Experimental results

Task: give the experimental result for Tl (α, for Tl, in the basal plane, 423 to 503 K).
Answer: activation energy of diffusion 94.7 kJ/mol